composition, source, band gap [eV]
"ZnO (P63mc, wurtzite, direct, at zone centre)", experimental, 3.4